Values from experiment

composition & method & thermal conductivity [W/(m K)] \\
\hline
TiC (773 K) & experiment & 34 \\